Values from experiment

| compound | reflectance [%], lab-measured |
|---|---|
| Ni (at 600 nm, mainly polished surfaces, 298 K) | 65 |
| Pb2Ag3Sb3S8 (P21/c, at 580 nm, diaphorite, R1, polished section of natural mineral) | 36 |